Experiments find that Si (donor, for Cr-Au pair) has a defect level above the valence band of 0.35 eV.
Experiments find that Si (diffused Fe, level depends on quenching rate, for Fe) has a defect level above the valence band of 0.4 eV.
Experiments find that GaAs (deep acceptor (hole trap HL1), thermal emission energy, for Cr) has a defect level above the valence band of 0.89 eV.
Experiment gives SiC (P63mc, 6H, acceptor, from fit to absorption band, for Al) a defect level above the valence band of 0.27 eV.
Experiment gives GaAs (acceptor, Ga site, for Zn) a defect level above the valence band of 0.03 eV.
Experiment gives GaAs (acceptor, for Fe, 0 K) a defect level above the valence band of 0.5 eV.
Experiment gives Si (donor, p-type, for complex of substitutional Cu with three interstitial Cu) a defect level above the valence band of 0.1 eV.
Experiment gives Ge (double acceptor, first level, for Cd) a defect level above the valence band of 0.05 eV.
Experiment gives GaAs (acceptor, associated with As vacancy, for As vacancy) a defect level above the valence band of 0.12 eV.
Experiment gives Si (hole trap, from Arrhenius plot, for Pt) a defect level above the valence band of 0.36 eV.
Experiments find that Ge (proton-irradiated p-type, for divacancy-hydrogen related defect) has a defect level above the valence band of 0.42 eV.
Experiments find that GaAs (acceptor, approximate, thermal activation energy, for Ge) has a defect level above the valence band of 0.04 eV.
Experiment gives Si (acceptor, 0/- transition, thermal activation energy, for CuH complex) a defect level above the valence band of 0.54 eV.
Experiments find that Si (donor, +/0, enthalpy, for divacancy, 104 to 146 K) has a defect level above the valence band of 0.19 eV.
Experiment gives Ge (Fd-3m, diamond, shallow acceptor, for B) a defect level above the valence band of 0.011 eV.
Experiments find that Si (bistable, for cobalt-hydrogen complex CoH) has a defect level above the valence band of 0.22 eV.
Experiments find that Ge (acceptor, substitutional, ionisation energy, for Al) has a defect level above the valence band of 0.01 eV.
Experiment gives Si (acceptor ionisation energy, for B) a defect level above the valence band of 0.045 eV.
Experiment gives Ge (acceptor, impurity ionisation energy, for Cu) a defect level above the valence band of 0.04 eV.
Experiments find that ZnTe (acceptor (-/0), substitutional on cation site, for Cr) has a defect level above the valence band of 1.4 eV.
Experiments find that Cu2ZnSnS4 (film, acceptor, assigned by comparison with calculation, for Cu vacancy) has a defect level above the valence band of 0.045 eV.
Experiment gives CdTe (acceptor, for Na) a defect level above the valence band of 0.058 eV.
Experiments find that Ge (acceptor, lower of two levels, for Ni) has a defect level above the valence band of 0.22 eV.
Experiments find that Ge (Fd-3m, diamond, acceptor, substitutional on Ge site, for B) has a defect level above the valence band of 0.01 eV.
Experiment gives SiC (P63mc, 6H, acceptor, deep Be centres with adjacent C vacancy, for Be) a defect level above the valence band of 0.6 eV.
Experiment gives Si (acceptor, for B) a defect level above the valence band of 0.05 eV.
Experiment gives InP (donor, isolated substitutional, for Cr) a defect level above the valence band of 0.56 eV.
Experiment gives Ge (acceptor, impurity ionisation energy, for In) a defect level above the valence band of 0.011 eV.
Experiment gives Ge (Fd-3m, diamond, acceptor, for Ga) a defect level above the valence band of 0.011 eV.
Experiments find that Si (double donor, interstitial, for V) has a defect level above the valence band of 0.32 eV.
Experiments find that Si (deep acceptor, for Zn) has a defect level above the valence band of 0.32 eV.
Experiments find that GaSb (F-43m, acceptor, for Si) has a defect level above the valence band of 0.0094 eV.